Laboratory data

Experiment gives Zn3(VO4)2 (γ) a monoclinic angle β of 98.8 °.

Experiment gives CeK(PO3)4 (type II) a monoclinic angle β of 90.46 °.

Experiments find that Cd2P4O12 (Cu2P4O12 type cyclotetraphosphate) has a monoclinic angle β of 119.33 °.

Experiment gives Pb5Sb4S11 (boulangerite) a monoclinic angle β of 100.7 °.

Experiment gives F (C34, below 45.6 K) a monoclinic angle β of 102.17 °.

Experiment gives Cr4Ge3Se12 (monoclinic) a monoclinic angle β of 98.051 °.

Experiments find that SiO2 (moganite (lutecite), monoclinic) has a monoclinic angle β of 90.09 °.

Experiments find that CaMg(UO2)(CO3)3(H2O)12 (swartzite) has a monoclinic angle β of 99.5 °.